[experimental] Fe2Si2O6 (Pbca, orthoferrosilite): Curie-Weiss temperature = 27 K
[experimental] MnS (γ): Curie-Weiss temperature = -938 K
[experimental] Nd2(SO4)3(H2O)8: Curie-Weiss temperature = -45 K
[experimental] Tb0.6Y0.4Ni2B2C (along c): Curie-Weiss temperature = -54 K
[experimental] NiCl2(H2O)6 (along a, 13.8 to 20.4 K): Curie-Weiss temperature = -7.5 K
[experimental] GdAu2In (Fm-3m, L2_1 (Heusler)): Curie-Weiss temperature = -14 K
[experimental] CoTiO3 (along c): Curie-Weiss temperature = -174 K
[experimental] MnS (Fm-3m, NaCl type): Curie-Weiss temperature = -528 K